Experimental results

composition, source, Vickers hardness [GPa]
"Si3N4 (ceramic, commercial hot-pressed ceramic)", measured, 16
"Ir (99.93% pure, vacuum annealed 1.5 h at 2273 K, 1273 K)", measured, 0.95
"Cr2AlC (polycrystal, sintered, about 95.5% dense)", measured, 3.4
"ZrN1.00 (Fm-3m, B1 (NaCl), 300 K)", measured, 15
"SiC (ceramic, armour-grade tile, density 3.155 g/cm3)", measured, 21.7
"Gd2Zr2O7 (ceramic, undoped)", measured, 6
"AlN (P63mc, wurtzite)", measured, 18
"BN (cubic, 298 K)", measured, 45
"C (Fd-3m, (100) face, diamond)", measured, 130
"Al2O3 (ceramic, corundum, approximate, HV10 (10 kgf load), sub-micron grains)", measured, 21
"TiB2 (ceramic, 1 kg load, >97% dense)", measured, 26.8
"B4C (ceramic, hot pressed, grain size about 2 um, approximate)", measured, 48.5
TaC (50 g load), measured, 18
"Ag0.43Pb18Sb1.2Te20 (polycrystal, hot pressed)", measured, 0.92
"Al2O3 (R-3c, corundum)", measured, 20
VN (film), measured, 29